- Fe2B (293 K): saturation magnetisation (measured) 1.51 T
- BaZn2Fe16O27 (W-type hexaferrite, 300 K): saturation magnetisation (measured) 0.48 T